- Sr2CoGe2O7: magnetic order (measured) antiferromagnetic